Laboratory data

In the laboratory, Ce (Fm-3m, α, fcc, phase stable below -177 C) shows a unit cell of a = 4.85 Å.
According to lab measurements, KMnBr3 (powder, NH4CdCl3 type) has a unit cell of a = 9.19 Å, b = 4.03 Å, c = 15.48 Å.
According to lab measurements, LiHg (Pm-3m, CsCl type) has a unit cell of a = 3.29 Å.
In the laboratory, Ti (Im-3m, BCC, above 882 C) shows a unit cell of a = 3.32 Å.
In the laboratory, Na2BaAl4Si4O16 (banalsite) shows a unit cell of a = 8.5 Å, b = 9.97 Å, c = 16.73 Å.
In the laboratory, Pr3Rh4Sn13 (Pm-3n) shows a unit cell of a = 9.7 Å.
According to lab measurements, Ag2CdSnSe4 (wurtzite-like, 300 K) has a unit cell of a = 4.26 Å, b = 7.32 Å, c = 6.98 Å.
In the laboratory, PbVTeO5F (orthorhombic) shows a unit cell of a = 9.9 Å, b = 8.07 Å, c = 13.07 Å.
In the laboratory, RhMn0.66Sb0.34 (P4/mmm, L1_0) shows a unit cell of a = 4.2 Å.
According to lab measurements, TaC0.50 (P63/mmc, L'3 (W2C)) has a unit cell of a = 3.11 Å, c = 4.95 Å.
According to lab measurements, Sn2OF2 has a unit cell of a = 9.3 Å, b = 8.08 Å, c = 5.07 Å.
According to lab measurements, Y2SiO5 (I2/a setting) has a unit cell of a = 10.41 Å, b = 6.72 Å, c = 12.49 Å.
In the laboratory, CuO (tenorite) shows a unit cell of a = 4.65 Å, b = 3.41 Å, c = 5.11 Å.
According to lab measurements, YRu3B2 (P6/mmm, hexagonal CeCo3B2 type) has a unit cell of a = 5.48 Å.
In the laboratory, Dy1.2Fe4Si9.8 (533 K) shows a unit cell of a = 3.96 Å, c = 15.37 Å.
In the laboratory, Ru (P63/mmc, hcp, 293 K) shows a unit cell of a = 2.7 Å, c = 4.27 Å.
In the laboratory, UPdIn (P-62m, Fe2P type, along c) shows a unit cell of c = 4.1 Å.
In the laboratory, RbTlO2 (R-3m, CsCl2I type) shows a unit cell of a = 3.46 Å, c = 19.14 Å.
According to lab measurements, Sm2S3 (orthorhombic high-temperature form) has a unit cell of a = 7.38 Å, b = 15.38 Å, c = 3.97 Å.
According to lab measurements, Fe53V47 (P42/mnm, sigma) has a unit cell of a = 8.94 Å.
According to lab measurements, YCu0.67Ge1.33 (AlB2 type) has a unit cell of a = 4.04 Å, c = 4.05 Å.
According to lab measurements, Sc2FeRu4RhB2 (P4/mbm, 298 K) has a unit cell of a = 9.32 Å, c = 3.01 Å.
According to lab measurements, Ag5Cd8 (cI52) has a unit cell of a = 9.98 Å.
In the laboratory, NiCO3 (R-3c, calcite type) shows a unit cell of a = 4.61 Å, c = 14.73 Å.